Laboratory data

Q: What elastic constant C33 has been measured for MgF2 (P42/mnm, sellaite)?
A: 205 GPa.

Task: give the experimental result for AlN (P63mc, wurtzite).
Answer: elastic constant C33 367 GPa

Q: What elastic constant C33 has been measured for ZnS (P63mc, α (B4), 298 K)?
A: 140 GPa.

Q: What elastic constant C33 has been measured for Co (P63/mmc, hcp, 298 K)?
A: 358 GPa.

Task: give the experimental result for Co (hexagonal, 298 K).
Answer: elastic constant C33 358 GPa

Task: give the experimental result for Zn (hexagonal).
Answer: elastic constant C33 62 GPa

Q: What elastic constant C33 has been measured for TiO2 (P42/mnm, rutile)?
A: 470 GPa.

Task: give the experimental result for Mg (hcp).
Answer: elastic constant C33 62 GPa